According to lab measurements, Tl2O (298 K) has a formation enthalpy of -42 kcal/mol.